Experimental results

[measured] NiSe (298 K): standard entropy = 75.2 J/(mol K)
[measured] Cd (P63/mmc, hcp): standard entropy = 51.79 J/(mol K)
[measured] Ni (298 K): standard entropy = 29.71 J/(mol K)
[measured] CuSO4(H2O)5 (P-1, chalcanthite, 298.15 K): standard entropy = 300.4 J/(mol K)
[measured] Cd (γ, 298.15 K): standard entropy = 51.8 J/(mol K)
[measured] Ta2O5 (298 K): standard entropy = 142 J/(mol K)
[measured] PrNi5 (298.15 K): standard entropy = 230.14 J/(mol K)
[measured] Pb3O4 (P42/mbc, minium, 298.15 K): standard entropy = 212 J/(mol K)
[measured] PdBr2 (monoclinic): standard entropy = 140 J/(mol K)
[measured] Ag8Tl2S5 (298 K): standard entropy = 597 J/(mol K)
[measured] Fe3Si: standard entropy = 103.8 J/(mol K)
[measured] Li2B4O7 (298.15 K): standard entropy = 155.65 J/(mol K)
[measured] Tb (P63/mmc, alpha, hcp, 298 K): standard entropy = 73.69 J/(mol K)
[measured] Zn (298 K): standard entropy = 41.59 J/(mol K)
[measured] Fe (α): standard entropy = 27.12 J/(mol K)
[measured] HgO (yellow, 298 K): standard entropy = 71.1 J/(mol K)